Measured properties

Fe0.51Ni0.49 (50% Ni, taken as weight percent) by measurement -> density 8.2 g/cm³
SrZn0.5Re0.5O3 (perovskite, from unit-cell volume) by measurement -> density 7 g/cm³
MgPt(CN)4(H2O)7 (289 K) by measurement -> density 2.2 g/cm³
PbMoO4 (wulfenite, specific gravity, rounded) by measurement -> density 6.8 g/cm³